Reported measurements

Researchers measured SrI2 (SrI2-I orthorhombic) and found that its unit cell is a = 15.22 Å, b = 8.22 Å, c = 7.9 Å.